In the laboratory, AuSe (powder, β, Au(I) site, side-by-side doublet fit, minor α-AuSe and Au impurity, for Au) shows a quadrupole splitting of 4.78 mm/s. In the laboratory, Li0.5Cr1.25Fe1.25O4 (ceramic, spinel, octahedral B site, magnetic sextet, for Fe, 77 K) shows a quadrupole splitting of 0.04 mm/s. In the laboratory, GaAs (dilute 129I impurity from implanted 129mTe, as-implanted non-substitutional site, for I, 4.2 K) shows a quadrupole splitting of 3.15 mm/s. According to lab measurements, Ca1.2Ce0.5La0.2Al1.7Fe1.2Si3O12(OH) (epidote, octahedral Fe2+, area fraction 0.58, for Fe, 298 K) has a quadrupole splitting of 1.67 mm/s. In the laboratory, CaZrTi1.2Nb0.4Fe0.4O7 (polycrystal, zirconolite, octahedral Fe site, for Fe, 298 K) shows a quadrupole splitting of 0.76 mm/s. In the laboratory, Mn0.9Fe0.1Te2 (Pa-3, powder, pyrite, for Fe, 75 K) shows a quadrupole splitting of 1.37 mm/s. In the laboratory, Li1.78FeS2 (powder, Fe site 2, for Fe) shows a quadrupole splitting of 1.39 mm/s. In the laboratory, (Y0.70Ca0.30)Sr2Cu2.78Fe0.01(PO4)0.21O6.16 (Pmmm, polycrystal, species H, Fe with P near neighbour, for Fe, 298 K) shows a quadrupole splitting of 0.97 mm/s. According to lab measurements, Fe2O3 (γ, for Fe, 300 K) has a quadrupole splitting of 0.053 mm/s. In the laboratory, Fe0.91C0.09 (martensite, Fe next-nearest neighbour to octahedral C, for Fe, 65 K) shows a quadrupole splitting of 0.08 mm/s. According to lab measurements, Fe3B7O13Br (powder, boracite, site A, for Fe, 4.2 K) has a quadrupole splitting of 3.105 mm/s. According to lab measurements, SnClF (for Sn) has a quadrupole splitting of 1.1 mm/s. According to lab measurements, Li1.10FeS2 (powder, Fe site 1-2, for Fe) has a quadrupole splitting of 1.18 mm/s. In the laboratory, FeSi2 (β, second of two inequivalent Fe sites, for Fe, 298 K) shows a quadrupole splitting of 0.4 mm/s. According to lab measurements, FeAsS (arsenopyrite, main Fe site with 3S3As ligands, natural mineral, multi-doublet fit, for Fe) has a quadrupole splitting of 1.12 mm/s. In the laboratory, FeN0.098 (austenite (fcc), Fe with 2 N neighbours; random-structure fit, for Fe) shows a quadrupole splitting of 0.4 mm/s. In the laboratory, FeTe2 (marcasite, octahedral Fe2+, for Fe, 298 K) shows a quadrupole splitting of 0.5 mm/s. In the laboratory, Fe(BF4)2(NH3)6 (for Fe, 100 K) shows a quadrupole splitting of 1.78 mm/s. In the laboratory, Fe3B7O13Br (powder, boracite, site C, for Fe, 13.2 K) shows a quadrupole splitting of 3.088 mm/s. In the laboratory, Gd5Ge2Si1.54Sn0.46 (P21/c, monoclinic Gd5Si2Ge2 type, site B, 22% area, for Sn, 298 K) shows a quadrupole splitting of 0.74 mm/s. In the laboratory, LaFeO3 (perovskite, magnetically split spectrum, high-spin Fe3+, for Fe, 77 K) shows a quadrupole splitting of 0.02 mm/s. In the laboratory, FeSi (for Fe, 4 K) shows a quadrupole splitting of 0.74 mm/s. According to lab measurements, Gd1.1Fe4B4 (minority phase in multiphase sample, for Fe, 300 K) has a quadrupole splitting of 0.56 mm/s. According to lab measurements, Fe2O3 (hematite, weakly ferromagnetic state, magnetically split sextet; fired at 590 C; constant with Al substitution, for Fe, 298 K) has a quadrupole splitting of 0.22 mm/s. In the laboratory, FeOOH (lepidocrocite, mineral in coal, for Fe, 298 K) shows a quadrupole splitting of 0.65 mm/s. In the laboratory, SrFe12O19 (M-type hexaferrite, 4f2 octahedral site, for Fe, 298 K) shows a quadrupole splitting of 0.27 mm/s. In the laboratory, Ba7CuFe6F34 (C2/m, site 2 (4i), for Fe, 300 K) shows a quadrupole splitting of 0.37 mm/s. According to lab measurements, Cu2FeSnS4 (stannite, for Fe, 300 K) has a quadrupole splitting of 2.76 mm/s. According to lab measurements, SnO2 (film, undoped, spray pyrolysis film, for Sn, 298 K) has a quadrupole splitting of 0.47 mm/s. According to lab measurements, FeOOH (lepidocrocite, for Fe, 295 K) has a quadrupole splitting of 0.64 mm/s. According to lab measurements, SrFe12O19 (M-type hexaferrite, 4f1 tetrahedral site, for Fe, 298 K) has a quadrupole splitting of 0.2 mm/s. According to lab measurements, K2SnS3 (for Sn, 77 K) has a quadrupole splitting of 1.13 mm/s.